Laboratory data

Experiment gives Ag2HgSnS4 (orthorhombic) a unit cell of c = 6.72 Å.

Experiment gives VO (cF8) a unit cell of a = 4.09 Å.